U2Pt2In is a metal (Eg = 0 eV). PtNb is a metal (Eg = 0 eV).